Laboratory data

Al2O3 (ceramic, 99.6% alumina, 0.64 mm thick) | measured | breakdown field 0.24 MV/cm
SiO2 (amorphous, film, 130 Å furnace-grown oxide, Al gate, at 2 uA/cm2 criterion) | measured | breakdown field 12.5 MV/cm
RbI (at 1060 nm, optical breakdown, 30 ps Nd:YAG laser pulses) | measured | breakdown field 3.4 MV/cm
KAl2(AlSi3O10)(OH)2 (muscovite, 0.015 mm thick sheet) | measured | breakdown field 1.465 MV/cm
SiO2 (amorphous, film, plasma oxide grown at 500 C) | measured | breakdown field 4.8 MV/cm
BeO (ceramic) | measured | breakdown field 0.197 MV/cm
SiC (P63mc, 3e+16 carriers per cm³, 6H, n-type, donor density 3e16 cm-3, in the basal plane, 298 K) | measured | breakdown field 1.7 MV/cm
Hf0.5Zr0.5O2 (film, 10.3 nm thick, TaN electrodes) | measured | breakdown field 3.35 MV/cm
Pb(Zr0.52Ti0.48)O3 (film, doped with 5 mol% Nb, sol-gel, single phase) | measured | breakdown field 3 MV/cm
Y2O3 (film) | measured | breakdown field 5 MV/cm
LiF (298 K) | measured | breakdown field 3.1 MV/cm
KMg3AlSi3O10F2 (fluorophlogopite, dielectric strength, synthetic mica) | measured | breakdown field 1.2 MV/cm
BeO (ceramic, sintered, bulk density 2.8 g/cm3) | measured | breakdown field 0.15 MV/cm
SiO2 (amorphous, film, LPCVD from TEOS at 700 C) | measured | breakdown field 10 MV/cm
MgAl2O4 (ceramic, spinel, typical dielectric strength, depends on sample thickness and flaws) | measured | breakdown field 0.119 MV/cm
Si3N4 (amorphous, film, LPCVD) | measured | breakdown field 10 MV/cm